Reported measurements

formula, source, magnetic order
Sm (low temperature), measured, antiferromagnetic
Tb2Fe14BH4.4, measured, ferrimagnetic
TbCo2Si2, measured, antiferromagnetic
"Yb0.89Fe4Sb12 (Im-3, polycrystal, filled skutterudite, weak itinerant ferromagnet)", measured, ferromagnetic
"NpSn3 (Pm-3m, AuCu3 type)", measured, antiferromagnetic
"Sr2FeO3F (ceramic, K2NiF4 type, small residual moment attributed to Fe2+ impurity)", measured, antiferromagnetic
YBa2Cu3O6 (Cu2 spins), measured, antiferromagnetic
"Gd15.2(Fe0.94Co0.06)84.8 (amorphous, film)", measured, ferrimagnetic